{"formula": "BaCe0.9Pr0.1O3 (powder, orthorhombically distorted perovskite, pseudocubic cell parameter, oxygen content 3-delta)", "source": "measured", "unit cell": "a = 4.409 Å"}
{"formula": "Ca2Pb (PbCl2 type)", "source": "measured", "unit cell": "a = 9.647 Å, b = 8.072 Å, c = 5.1 Å"}